Mg2SiO4 (olivine, average distance, for Si-O) by measurement -> bond length 1.63 Å
B (α-rhombohedral (R-12), intericosahedral two-center bond, for B-B) by measurement -> bond length 1.67 Å